Experimental results

CdS (hexagonal, constant electric field) | experimental | elastic constant C13 51 GPa
ZnS (P63mc, α (B4), 298 K) | experimental | elastic constant C13 46 GPa
AlN (P63mc, wurtzite, 300 K) | experimental | elastic constant C13 100 GPa
CdS | experimental | elastic constant C13 51 GPa
Zn (P63/mmc, hcp, 77 K) | experimental | elastic constant C13 55 GPa
NH4H2PO4 | experimental | elastic constant C13 20 GPa
KMg3AlSi3O10(OH)2 (phlogopite, natural crystal, monoclinic treated as hexagonal, 298 K) | experimental | elastic constant C13 15 GPa
MgSiO3 (enstatite, orthorhombic, adiabatic, 298 K) | experimental | elastic constant C13 54 GPa
Ag3SbS3 (R3c, pyrargyrite) | experimental | elastic constant C13 28 GPa
AlN | experimental | elastic constant C13 100 GPa
Mg (P63/mmc, hcp, adiabatic, 298 K) | experimental | elastic constant C13 22 GPa
Al2O3 (R-3c, corundum, 293 K) | experimental | elastic constant C13 111 GPa
Zr (P63/mmc, hcp, 298 K) | experimental | elastic constant C13 66 GPa
WC (P-6m2, α-WC) | experimental | elastic constant C13 267 GPa
Mg (hexagonal, adiabatic, 298 K) | experimental | elastic constant C13 21 GPa
NH4LiSO4 (II, 305.15 K) | experimental | elastic constant C13 26 GPa
Ti (P63/mmc, α (hcp), 298 K) | experimental | elastic constant C13 66 GPa
Fe2SiO4 (fayalite, average of four dynamical data sets, 298 K) | experimental | elastic constant C13 92 GPa
NaMgF3 (perovskite (orthorhombic), 298 K) | experimental | elastic constant C13 45 GPa
Na0.47Ca0.53Al1.53Si2.47O8 (plagioclase, natural An53, finely twinned, treated as monoclinic, X=a Y=b Z=c*) | experimental | elastic constant C13 44 GPa
Zn | experimental | elastic constant C13 55 GPa
Fe2SiO4 (fayalite, 500 K) | experimental | elastic constant C13 96 GPa
SiO2 (α quartz) | experimental | elastic constant C13 12 GPa
Hg (solid, 83 K) | experimental | elastic constant C13 30 GPa